Experimental results

## BaF2 (at 250 nm)
Experimental results
refractive index: 1.5

## K2PtCl4 (at 589 nm, along c)
Experimental results
refractive index: 1.6